Pd1.5Te2 has a bandgap of 0 eV. It is a metal. It takes around 0.4 eV to lift an electron across the bandgap of PdSe2. LaPd2B2C is a metal (Eg = 0 eV). Pd has no bandgap: it is a metal.